Experimental results

| formula | core-level binding energy [eV], experimental |
|---|---|
| Bi0.9Ho0.1FeO3 (film, 2p3/2, fitted Fe2+ component, for Fe, 298 K) | 710.29 |
| PdF2 (cubic (fluorite-type), 1s, component 2 of 2, for F) | 686.9 |